Experiment gives Ca5(SiO4)2CO3 (at 589 nm, spurrite) a refractive index of 1.674.
Experiments find that Fe3Al2(SiO4)3 (Ia-3d, at 589 nm, garnet, pure synthetic end member) has a refractive index of 1.83.
Experiments find that Mg (at 400 nm) has a refractive index of 0.52.
Experiments find that CdS (P63mc, at 1150 nm, wurtzite, along c) has a refractive index of 2.336.
Experiment gives Al2SiO5 (at 589 nm, sillimanite, least principal value) a refractive index of 1.658.
Experiments find that Sb (at 589 nm) has a refractive index of 2.43.
Experiment gives Na2B4O7 (at 589 nm, greatest principal value) a refractive index of 1.57.
Experiments find that YVO4 (at 1064 nm, doped with 1 at.% Nd, in the basal plane, 298 K) has a refractive index of 1.958.
Experiment gives ZrO2 (film, at 2000 nm, coating material, approximate wavelength (near infrared)) a refractive index of 2.
Experiment gives Mg3Pr2(NO3)12(H2O)24 (at 656.3 nm, hexagonal, along c) a refractive index of 1.5144.
Experiment gives SiO2 (amorphous, fused silica fiber, 99.95 wt% SiO2) a refractive index of 1.459.
Experiment gives (NH4)2Ni(SO4)2(H2O)6 (P21/c, at 589 nm, nickel-boussingaultite, least principal value) a refractive index of 1.49.
Experiment gives Sb2O3 (valentinite) a refractive index of 2.4.
Experiment gives KI (at 434 nm, relative to air, 293 K) a refractive index of 1.7035.
Experiments find that As2O3 (P21/c, at 589 nm, claudetite, middle principal value) has a refractive index of 1.92.
Experiment gives Ca(NH4)2(PO3OH)2(H2O) (at 589 nm, mundrabillaite, natural, greatest principal value) a refractive index of 1.552.
Experiments find that GaAs0.375P0.625 (polycrystal, at 2070 nm, Se- or Te-doped, n~1e18 cm-3, 87 K) has a refractive index of 3.1.
Experiments find that NaCa3(UO2)(CO3)3(SO4)F(H2O)10 (Cmmm, at 589 nm, schröckingerite, natural, Utah, greatest principal value) has a refractive index of 1.538.
Experiments find that ZrSiO4 (I41/amd, at 589 nm, zircon (high), greatest principal value) has a refractive index of 1.984.
Experiments find that NaMnF3 has a refractive index of 1.425.
Experiments find that Mg1.8Fe0.2SiO4 (Pnma, at 589 nm, olivine, natural gem crystal, greatest principal value) has a refractive index of 1.686.
Experiment gives NH4NO3 (at 550 nm, solid) a refractive index of 1.56.
Experiment gives Rb (at 539.6 nm) a refractive index of 0.14.
Experiments find that SiO2 (amorphous, at 4e+06 nm, fused quartz, approximate, at 4 mm wavelength) has a refractive index of 1.94.
Experiments find that CdTe (at 1000 nm, cubic, point group -43m) has a refractive index of 2.84.
Experiment gives CdS (P63mc, at 600 nm, hexagonal (greenockite), in the basal plane) a refractive index of 2.483.
Experiment gives CdHg(SCN)4 (at 530 nm, in the basal plane, 300 K) a refractive index of 2.003.
Experiment gives Cs2ThF6 (at 589 nm, least principal value) a refractive index of 1.5.
Experiment gives LiKPt(CN)4(H2O)3 (at 589 nm, greatest principal value) a refractive index of 2.2916.
Experiments find that Al2O3 (at 700 nm, α (sapphire), grown by heat exchanger method, in the basal plane) has a refractive index of 1.7655.
Experiment gives Ca(UO2)2(PO4)2(H2O)8 (at 589 nm, autunite, natural mineral, water content may vary, middle principal value) a refractive index of 1.575.
Experiments find that Ti (at 2000 nm, bulk sample) has a refractive index of 4.38.